Laboratory data

[measured] ZnTe (optical dielectric constant): electronic permittivity = 7.3
[measured] Al0.24Ga0.76N (film, hexagonal, epitaxial on c-sapphire, in the basal plane): electronic permittivity = 4.52
[measured] CsI (Pm-3m, CsCl type): electronic permittivity = 3.03
[measured] InN (P63mc, wurtzite, 300 K): electronic permittivity = 6.6
[measured] ZnO (P63mc, 2H): electronic permittivity = 3.72
[measured] Pb0.25Sn0.75Te (Fm-3m, 6.5e+20 carriers per cm³, NaCl type, p-type, Drude fit, 77 K): electronic permittivity = 37.8
[measured] Si (diamond): electronic permittivity = 12
[measured] SrF2 (Fm-3m, fluorite): electronic permittivity = 2.07
[measured] Sr(NO3)2: electronic permittivity = 2.46
[measured] AgGaS2 (along c): electronic permittivity = 5.5
[measured] TlCl (table mostly at 300 K): electronic permittivity = 5.1
[measured] SiO2 (amorphous, film, from Schottky lowering of photoemission threshold): electronic permittivity = 2.15